Measured properties

When Cs2TaCl6 is measured, the melting point is 796 °C.
When Pt0.678Rh0.322 (composition converted from wt%) is measured, the melting point is 1900 °C.
Researchers measured PbTiO3 and found that its melting point is 1280 °C.
Researchers measured Al and found that its melting point is 659 °C.
Researchers measured Al(NO3)3(H2O)9 (orthorhombic) and found that its melting point is 73 °C.
When Mg2Sn (cubic) is measured, the melting point is 778 °C.
Researchers measured GaSb and found that its melting point is 711 °C.
Researchers measured Co2As and found that its melting point is 950 °C.